Reported measurements

compound & method & static permittivity \\
\hline
GdAlO3 (film, orthorhombic) & experiment & 24 \\
BaSO4 (principal axis I) & experiment & 7.62 \\
Bi2TeO6 (ceramic, sintered in oxygen, microwave frequency) & experiment & 56 \\
SrTiO3 (ceramic, at 1 MHz, weak field, 298 K) & experiment & 310 \\
PbTiO3 (tetragonal, along polar axis, 300 K) & experiment & 120 \\
AgGaS2 (I-42d, along c, 300 K) & experiment & 8.5 \\
BeO (ceramic, at 1 MHz, 99.5 wt% pure) & experiment & 6.8 \\
SiO2 (quartz, slowly varying field, along c) & experiment & 4.55 \\
RbHSO4 (at 100 kHz, along b, 298 K) & experiment & 8 \\
LiF (Fm-3m, NaCl type) & experiment & 8.9 \\
Bi2O3 (film, anodic oxide film) & experiment & 18 \\
CdCr2S4 (Fd-3m, spinel, 79 K) & experiment & 9.66 \\
SrTiO3 (film, under dc bias field of about 10 kV/cm, on LaAlO3, approximate, 50 K) & experiment & 1700 \\
CdO (300 K) & experiment & 21.9 \\
ZnO (P63mc, wurtzite) & experiment & 9.15 \\
Sr3NiTa2O9 (ceramic, perovskite, microwave, about 7 GHz) & experiment & 23 \\
CuGaS2 (tetragonal, along c) & experiment & 10 \\
BaTiO3 (poled uniaxially, perpendicular to poling axis, in the basal plane, 298 K) & experiment & 1450 \\
Mg1.9La0.1Al4Si5O18.05 (ceramic, cordierite, at 14.3 GHz) & experiment & 6.7 \\
CaCO3 (eps22, at 94 GHz, in the basal plane, 298 K) & experiment & 8.69 \\
KNbO3 (component paired with r42) & experiment & 1000 \\
ZrSiO4 (zircon, along c) & experiment & 12.85 \\
Al2O3 (sapphire, at 10 GHz, 298 K) & experiment & 10.25 \\
Sm2BaCu0.99Co0.01O5 (at 9.9 GHz) & experiment & 16.8 \\